Values from experiment

Fe (very uncertain, magnetic specific heat hard to separate, calorimetric) by measurement -> Debye temperature 355 K
Cu0.923Zn0.077 (polycrystal, α, diffraction) by measurement -> Debye temperature 291 K
Rb (Im-3m, bcc) by measurement -> Debye temperature 56 K
V (calorimetric) by measurement -> Debye temperature 395 K
Pb (fitted where Cv is about half the Dulong-Petit value, calorimetric) by measurement -> Debye temperature 88 K
SiO2 (alpha-quartz, elastic, 298 K) by measurement -> Debye temperature 572 K
MgF2 (P42/mnm) by measurement -> Debye temperature 535 K
Cu0.4Ti0.6 (amorphous, melt-spun ribbon, from low-temperature T^3 term, calorimetric) by measurement -> Debye temperature 306 K
K (Im-3m, bcc) by measurement -> Debye temperature 91 K
ZnO (P63mc) by measurement -> Debye temperature 370 K
Al (from room-temperature isotropic elastic constants, elastic, 298 K) by measurement -> Debye temperature 402 K
ErH2 by measurement -> Debye temperature 381 K
H2 (hcp, ortho-hydrogen, 53 K) by measurement -> Debye temperature 105 K
LaNi3Cu2 (polycrystal, Haucke compound, calorimetric) by measurement -> Debye temperature 349.3 K
Ti0.3Mo0.7 (Im-3m, bcc (β), calorimetric) by measurement -> Debye temperature 410 K
Mo (moderate-temperature value) by measurement -> Debye temperature 380 K
Be (calorimetric, 4 to 300 K) by measurement -> Debye temperature 1460 K
Sm (calorimetric) by measurement -> Debye temperature 147 K
Ti (low-temperature value) by measurement -> Debye temperature 420 K
Pt (from specific heat at moderately high temperatures, calorimetric) by measurement -> Debye temperature 220 K
Pd (Fm-3m, fcc, low-temperature limit, calorimetric) by measurement -> Debye temperature 274 K
Fe by measurement -> Debye temperature 470 K
La0.8Ca0.2MnO3 (approximate, one value quoted for both compositions, calorimetric) by measurement -> Debye temperature 400 K
MgAl2O4 (Fd-3m, spinel) by measurement -> Debye temperature 850 K